Values from experiment

composition, source, piezoelectric coefficient e15 [C/m²]
"BaTiO3 (ceramic, perovskite, poled ceramic, sample I, derived from measured d and compliances, 298 K)", experimental, 12
CdS (hexagonal), experimental, -0.21
Ba2NaNb5O15 (orthorhombic 2mm), experimental, 2.8